How wide is the band gap in LaMnPO? It's approximately 1.0 eV.

Manganese(II) oxide (MnO) possesses a band gap of approximately 3.6 eV.